- Hg2SO4 (273 K): heat capacity (experimental) 128 J/(mol K)
- TiC (Fm-3m, NaCl type): heat capacity (experimental) 33.8 J/(mol K)
- Mn (alpha, 298 K): heat capacity (experimental) 26.2 J/(mol K)
- Ca (mean over 0-100 C, 273 to 373 K): heat capacity (experimental) 25 J/(mol K)
- TiAl: heat capacity (experimental) 48.6 J/(mol K)
- CaB4O7 (298 K): heat capacity (experimental) 157.8 J/(mol K)
- HgCl2 (1858 data): heat capacity (experimental) 78.3 J/(mol K)
- Ta (273 K): heat capacity (experimental) 25.76 J/(mol K)
- CaSO4 (β-soluble anhydrite, 0.25 wt% H2O, 294.9 K): heat capacity (experimental) 98.52 J/(mol K)
- PbBr2 (323 K): heat capacity (experimental) 81.3 J/(mol K)
- Sn (273 K): heat capacity (experimental) 26.6 J/(mol K)
- U3Si (polycrystal, arc-melted, cast and annealed, 324 K): heat capacity (experimental) 128.9 J/(mol K)